| composition | Vickers hardness [kgf/mm²], lab-measured |
|---|---|
| ZrN (Fm-3m, B1) | 1600 |